formula	unit cell (measured)
W7.5Fe1.5B11 (CrB type)	a = 3.15 Å, b = 8.35 Å, c = 3.05 Å
HoFe1.2Al0.8 (P63/mmc, MgZn2 type)	a = 5.35 Å, c = 8.7 Å